According to lab measurements, Mn3Ag0.2Ni0.8N (antiperovskite, negative expansion at magnetic transition, 240 to 280 K) has a linear thermal expansion coefficient of -26 10⁻⁶/K.
In the laboratory, Pd (273 to 1273 K) shows a linear thermal expansion coefficient of 14 10⁻⁶/K.
According to lab measurements, In (tetragonal, in the basal plane, 200 K) has a linear thermal expansion coefficient of 40 10⁻⁶/K.
According to lab measurements, NH4H2PO4 (along c, 298 K) has a linear thermal expansion coefficient of 1.9 10⁻⁶/K.
In the laboratory, SrZr4(PO4)6 (ceramic, 298 K) shows a linear thermal expansion coefficient of 3.2 10⁻⁶/K.
According to lab measurements, Bi2Te3 (in the basal plane, 300 K) has a linear thermal expansion coefficient of 13 10⁻⁶/K.
According to lab measurements, Bi (along c, 300 K) has a linear thermal expansion coefficient of 17 10⁻⁶/K.
According to lab measurements, Th (303 to 373 K) has a linear thermal expansion coefficient of 12 10⁻⁶/K.
In the laboratory, Zr0.7Al0.3V1.7Mo0.3O7 (ceramic, cubic, 425 to 750 K) shows a linear thermal expansion coefficient of -1.8 10⁻⁶/K.
In the laboratory, (ZrO2)0.98(Y2O3)0.02 (polycrystal, tetragonal, 298 to 1073 K) shows a linear thermal expansion coefficient of 10 10⁻⁶/K.
In the laboratory, MgAl2O4 (polycrystal, spinel, approximate mean value, 298 to 1273 K) shows a linear thermal expansion coefficient of 9 10⁻⁶/K.
According to lab measurements, Mg2Si2O6 (protoenstatite, mean above 1087 °C, along a) has a linear thermal expansion coefficient of 25 10⁻⁶/K.